HoBi (Fm-3m, NaCl type) | measured | unit cell a = 6.228 Å